Laboratory data

SrO (Fm-3m, rock salt, 298 K) | measured | volume thermal expansion coefficient 41.7 10⁻⁶/K
Al2O3 (R-3c, corundum, 800 K) | measured | volume thermal expansion coefficient 25.86 10⁻⁶/K